Measured properties

UCo2Si2 (I4/mmm, ThCr2Si2 type, for U-Co) | measured | bond length 3.1 Å
Rb (for Rb-Rb) | measured | bond length 4.9 Å
Li2(HSO4)2(H2SO4) (mean S-OH, protonated O, H2SO4 tetrahedra, for S-O) | measured | bond length 1.5 Å
Ru2Ge3 (Pbcn, orthorhombic Ru2Ge3 type, shortest of several inequivalent distances, for Ru-Ru) | measured | bond length 3 Å
TiO2 (I41/amd, anatase, mean of six cation-oxygen distances in octahedral site, for Ti-O) | measured | bond length 1.9 Å
Zn (P63/mmc, hcp, for Zn-Zn) | measured | bond length 2.7 Å
U2N2Sb (I4/mmm, U2N2Sb type, for U-N) | measured | bond length 2.3 Å
N2H6SO4 (P212121, N(2)-H(5), uncorrected for riding motion, for N-H) | measured | bond length 0.99 Å
U (Cmcm, α, for U-U, 298 K) | measured | bond length 2.8 Å
Ag3NSeO3 (for Se-O) | measured | bond length 1.7 Å
NaAlSi3O8 (low albite, mean of tetrahedron, site T1m, for Si-O) | measured | bond length 1.6 Å
Ca2P2O7 (P21/c, α, to bridging oxygen of diphosphate, for P-O, 298 K) | measured | bond length 1.6 Å